## Sm2O3 (monoclinic, 298 K)
Experimental results
formation enthalpy: -437.9 kcal/mol

## KClO4 (298 K)
Experimental results
formation enthalpy: -102.8 kcal/mol

## NH4NCS (thiocyanate)
Experimental results
formation enthalpy: -20 kcal/mol

## Mn3O4 (I, 298 K)
Experimental results
formation enthalpy: -331.4 kcal/mol

## PuF6 (298 K)
Experimental results
formation enthalpy: -430 kcal/mol

## CuCl (298 K)
Experimental results
formation enthalpy: -31.4 kcal/mol

## K2S5O6
Experimental results
formation enthalpy: -390.1 kcal/mol

## NiSO4(H2O)6 (β (blue, monoclinic))
Experimental results
formation enthalpy: -638.7 kcal/mol

## U(SO4)2 (298 K)
Experimental results
formation enthalpy: -542 kcal/mol

## NbO (298 K)
Experimental results
formation enthalpy: -97.2 kcal/mol

## Ca2Al2SiO6(OH)2 (bicchulite)
Experimental results
formation enthalpy: -1036.6 kcal/mol

## Zn2TiO4 (298 K)
Experimental results
formation enthalpy: -393.1 kcal/mol

## AlBr3(NH3)3 (298 K)
Experimental results
formation enthalpy: -252.7 kcal/mol

## W5Si3 (tetragonal, T1, 298 K)
Experimental results
formation enthalpy: -30 kcal/mol

## LaCl3 (α, 298 K)
Experimental results
formation enthalpy: -263.6 kcal/mol

## Au2P3 (298 K)
Experimental results
formation enthalpy: -24.1 kcal/mol

## B2(OH)4 (298 K)
Experimental results
formation enthalpy: -335.6 kcal/mol

## NH4Cl (II, 298 K)
Experimental results
formation enthalpy: -75.38 kcal/mol

## SeO2 (298 K)
Experimental results
formation enthalpy: -56.4 kcal/mol

## Na2Ti3O7 (298 K)
Experimental results
formation enthalpy: -850 kcal/mol

## CrB2 (hexagonal)
Experimental results
formation enthalpy: -30 kcal/mol

## PBr5 (relative to white phosphorus)
Experimental results
formation enthalpy: -64.5 kcal/mol

## HAuBr4(H2O)5 (298 K)
Experimental results
formation enthalpy: -398.5 kcal/mol

## Be3N2 (from heat of explosion of lead azide-metal powder mixtures)
Experimental results
formation enthalpy: -135 kcal/mol

## CeF3(H2O) (298 K)
Experimental results
formation enthalpy: -472.4 kcal/mol

## Zr5Si3 (298 K)
Experimental results
formation enthalpy: -138 kcal/mol

## Mn(OH)2 (amorphous, precipitated, 298.15 K)
Experimental results
formation enthalpy: -166.2 kcal/mol

## NaCrO2 (298 K)
Experimental results
formation enthalpy: -208.9 kcal/mol

## FeSi2.33 (α, 298 K)
Experimental results
formation enthalpy: -14 kcal/mol

## CsO2 (298 K)
Experimental results
formation enthalpy: -68.3 kcal/mol

## Ca2MgSi2O7 (akermanite, 298 K)
Experimental results
formation enthalpy: -926.2 kcal/mol

## U3O7 (β, tetragonal, 298 K)
Experimental results
formation enthalpy: -819.1 kcal/mol